Laboratory data

TiN (film, coating on carburised steel) was studied experimentally, and its nanoindentation hardness equals 34 GPa.
C (amorphous, film, tetrahedral amorphous carbon (ta-C), sp3-rich single-layer film, 320 nm thick) was studied experimentally, and its nanoindentation hardness equals 38 GPa.
As measured, Ni0.80P0.20 (amorphous, film, electroless, 11.5 wt% P, 50 nm indentation depth) is found to have a nanoindentation hardness of 6.5 GPa.
As measured, Ru0.46Zr0.54 (Pm-3m, film, B2 (CsCl type), as-deposited by cosputtering at 400 C, RuZr phase dominant, 2.4 nm composition modulation, 298 K) is found to have a nanoindentation hardness of 11 GPa.
Ni (film, jet-electrodeposited nanocrystalline coating, grain size 49.2 nm) was studied experimentally, and its nanoindentation hardness equals 7.9 GPa.
As measured, Si ((100) face, undoped, 50 nm indentation depth) is found to have a nanoindentation hardness of 12 GPa.
C (Fd-3m, diamond, crystalline, approximate value) was studied experimentally, and its nanoindentation hardness equals 100 GPa.
Ti0.841Mo0.106Nb0.037Ta0.016 (Im-3m, polycrystal, β (bcc), as-cast, suction-cast rod; composition converted from wt%) was studied experimentally, and its nanoindentation hardness equals 3.4 GPa.